Gap
- La2Rh3Si5: 0 eV
- YSi: 0 eV